Values from experiment

Q: What unit cell has been measured for SrRu4As12 (Im-3, filled skutterudite)?
A: a = 8.521 Å.

Q: What unit cell has been measured for Bi4V2O11 (α, orthorhombic, 298 K)?
A: a = 5.53 Å, b = 5.61 Å, c = 15.3 Å.

Q: What unit cell has been measured for USb (Fm-3m, NaCl type)?
A: a = 6.19 Å.

Task: give the experimental result for Fe4N (γ', near its stability limit).
Answer: unit cell a = 3.791 Å

Q: What unit cell has been measured for PaCl5 (monoclinic)?
A: a = 8 Å, b = 11.42 Å, c = 8.43 Å.

Task: give the experimental result for NbN0.98 (P63/mmc, δ', NiAs type, metastable phase).
Answer: unit cell a = 2.968 Å, c = 5.549 Å

Q: What unit cell has been measured for Co1.02Fe1.98O4 (Fd-3m, ceramic, spinel)?
A: a = 8.37 Å.

Q: What unit cell has been measured for CuH (P63mc, wurtzite)?
A: a = 2.89 Å, c = 4.61 Å.